Values from experiment

## Re (hexagonal)
Lab-measured results
Debye temperature: 275 K

## V3Si (Pm-3n, A15, elastic)
Lab-measured results
Debye temperature: 300 K